Measured properties

Bi0.9La0.1FeO3 (ceramic) | measured | piezoelectric coefficient d33 41 pC/N
Bi0.36Pb0.64Sc0.36Ti0.64O3 (ceramic, perovskite, morphotropic phase boundary composition) | measured | piezoelectric coefficient d33 465 pC/N
Na0.5Bi0.5TiO3 (Eu-doped, poled, 298 K) | measured | piezoelectric coefficient d33 86 pC/N
BaTiO3 (ceramic, poled, typical value) | measured | piezoelectric coefficient d33 190 pC/N
Bi4Ti3O12 (ceramic, 298 K) | measured | piezoelectric coefficient d33 7 pC/N
PbIn0.095Sc0.2225Nb0.3175Ti0.365O3 (ceramic, textured, F001 99%, along [001]) | measured | piezoelectric coefficient d33 770 pC/N
PbTiO3 (ceramic, poled ceramic) | measured | piezoelectric coefficient d33 51 pC/N
LiGaO2 | measured | piezoelectric coefficient d33 8.6 pC/N
Na0.49Bi0.49Sr0.02TiO3 (ceramic, perovskite) | measured | piezoelectric coefficient d33 96 pC/N
CaBi4Ti4O15 (ceramic, Aurivillius, textured 82%, spark plasma sintered) | measured | piezoelectric coefficient d33 25 pC/N
Bi0.70Ba0.30Fe0.65Ti0.325Zn0.025O3 (ceramic, perovskite, doped with 1 mol% MnO2) | measured | piezoelectric coefficient d33 139 pC/N
PbZr0.6Ti0.4O3 (film, rhombohedral, randomly oriented sol-gel film clamped on Si substrate, 0.9 um thick, under 6 MV/m dc bias, approximate) | measured | piezoelectric coefficient d33 77 pC/N
KNbO3 (ceramic, poled, over 97% dense, 298 K) | measured | piezoelectric coefficient d33 105 pC/N
Na0.52K0.4375Li0.0425Nb0.9175Sb0.04Ta0.0425O3 (ceramic, perovskite) | measured | piezoelectric coefficient d33 310 pC/N
ZnO (P63mc, wurtzite, converse effect, printed in pm/V) | measured | piezoelectric coefficient d33 12.4 pC/N
Pb(Zn0.3333Nb0.6667)0.5(Zr0.47Ti0.53)0.5O3 (ceramic, perovskite, 0.5 wt% Li2CO3 added, sintered at 950 C, poled) | measured | piezoelectric coefficient d33 278 pC/N